Band gap
- NiO: 3.85 eV
- Ni₅Zr: 0 eV